Experiment gives TiO2 (bulk value, n-type) a band gap of 3.05 eV.

Experiment gives Ba3S(GeOS3) (orthorhombic) a band gap of 3.63 eV.

Experiments find that KBa2SnS4Br (orthorhombic) has a band gap of 1.95 eV.

Experiment gives GaP (low temperature) a band gap of 2.34 eV.

Experiments find that ZnTe (direct, p-type, approximate, from peak separation on (110) surface at low temperature, scanning tunneling spectroscopy) has a band gap of 2.3 eV.

Experiment gives ZnO (298 K) a band gap of 3.4 eV.

Experiment gives V2O5 a band gap of 2.23 eV.

Experiment gives Al0.48In0.52As a band gap of 1.43 eV.